| Crystal | Eg (eV) |
|---|---|
| KTa0.5Nb0.5O3 | 3.6 |
| K0.3MoO3 | 0.15 |